Measured properties

Task: give the experimental result for Ba2NaNb5O15.
Answer: piezoelectric coefficient d33 37 pC/N

Q: What piezoelectric coefficient d33 has been measured for PbTiO3 (298 K)?
A: 84 pC/N.

Task: give the experimental result for Ba0.85Ca0.15Zr0.1Ti0.9O3 (ceramic, 3D printed by direct ink writing, sintered).
Answer: piezoelectric coefficient d33 100 pC/N

Q: What piezoelectric coefficient d33 has been measured for LiTaO3 (trigonal, 3m)?
A: 6 pC/N.

Q: What piezoelectric coefficient d33 has been measured for Ba0.82Ca0.18Zr0.08Ti0.92O3 (ceramic)?
A: 176 pC/N.

Task: give the experimental result for CdS (hexagonal).
Answer: piezoelectric coefficient d33 10.3 pC/N

Task: give the experimental result for BaTiO3 (ceramic, normally sintered, coarse-grained, poled).
Answer: piezoelectric coefficient d33 355 pC/N

Task: give the experimental result for Pb0.94Sr0.05La0.01(Zr0.54Ti0.46)O3 (ceramic, perovskite, poled, 97-98% dense).
Answer: piezoelectric coefficient d33 640 pC/N

Q: What piezoelectric coefficient d33 has been measured for Pb0.93La0.07Zr0.6Ti0.4O3 (ceramic)?
A: 710 pC/N.

Q: What piezoelectric coefficient d33 has been measured for Ba0.9Ca0.1TiO3 (ceramic, tetragonal, 298 K)?
A: 170 pC/N.

Task: give the experimental result for BaTi0.89Sn0.11O3 (ceramic, at the Curie temperature, near multiphase coexistence point).
Answer: piezoelectric coefficient d33 697 pC/N

Task: give the experimental result for PbSc0.275Ta0.275Ti0.45O3 (polycrystal).
Answer: piezoelectric coefficient d33 655 pC/N

Task: give the experimental result for Ba0.85Ca0.15Zr0.1Ti0.9O3 (ceramic, doped with 0.06 wt% Y2O3).
Answer: piezoelectric coefficient d33 560 pC/N

Q: What piezoelectric coefficient d33 has been measured for K0.5Na0.5NbO3 (ceramic, perovskite, 2 mol% Ba-doped with 0.5 mol% MnO added)?
A: 124 pC/N.

Q: What piezoelectric coefficient d33 has been measured for (BiFeO3)0.71(BaTiO3)0.29 (ceramic, with 1.5% MnO2 added)?
A: 159 pC/N.

Q: What piezoelectric coefficient d33 has been measured for Na0.47Bi0.47Ba0.06TiO3 (rhombohedral-tetragonal phase coexistence (morphotropic boundary), along [001], 298 K)?
A: 360 pC/N.

Task: give the experimental result for (Pb(Zn0.3333Nb0.6667)O3)0.92(PbTiO3)0.08 (perovskite, poled along [001], highest value reported, along [001]).
Answer: piezoelectric coefficient d33 2500 pC/N

Task: give the experimental result for Bi4Ti3O12 (ceramic, Aurivillius, textured 95%, spark plasma sintered).
Answer: piezoelectric coefficient d33 14 pC/N

Q: What piezoelectric coefficient d33 has been measured for (Bi0.5Na0.5TiO3)0.92(BaTiO3)0.06(Y0.5Na0.5TiO3)0.02?
A: 159 pC/N.

Task: give the experimental result for K0.5Na0.5NbO3 (ceramic, approximate value).
Answer: piezoelectric coefficient d33 80 pC/N

Task: give the experimental result for (K0.5Na0.5)0.97Li0.03(Nb0.9Ta0.1)O3 (ceramic).
Answer: piezoelectric coefficient d33 245 pC/N

Task: give the experimental result for PbZr0.52Ti0.48O3 (film, composition only near morphotropic boundary, solution deposited, 0.33 um thick, dc bias, film on substrate).
Answer: piezoelectric coefficient d33 100 pC/N

Q: What piezoelectric coefficient d33 has been measured for Ba0.9Sr0.1TiO3 (film, inverse effect, film clamped on platinized Si)?
A: 23 pC/N.

Q: What piezoelectric coefficient d33 has been measured for PbZr0.55Ti0.45O3 (ceramic, poled)?
A: 175 pC/N.

Task: give the experimental result for K0.44Na0.52Li0.04Nb0.84Ta0.1Sb0.06O3 (ceramic, textured).
Answer: piezoelectric coefficient d33 416 pC/N

Q: What piezoelectric coefficient d33 has been measured for Ba0.07K0.45Bi0.47TiO3 (ceramic, perovskite, 298 K)?
A: 140 pC/N.

Task: give the experimental result for Ba0.85Ca0.15Zr0.1Ti0.9O3 (ceramic).
Answer: piezoelectric coefficient d33 630 pC/N

Q: What piezoelectric coefficient d33 has been measured for NaNO2 (sign convention uncertain)?
A: 1.7 pC/N.

Task: give the experimental result for LiTaO3 (R3c, trigonal).
Answer: piezoelectric coefficient d33 8 pC/N

Q: What piezoelectric coefficient d33 has been measured for Sc0.12Al0.88N (film, reactive magnetron sputtered)?
A: 7.8 pC/N.

Task: give the experimental result for ZnO (bulk).
Answer: piezoelectric coefficient d33 9.93 pC/N

Q: What piezoelectric coefficient d33 has been measured for LiNbO3 (typical value)?
A: 9.3 pC/N.